Laboratory data

composition	unit cell (measured)
Se (monoclinic, second of two monoclinic allotropes)	a = 12.85 Å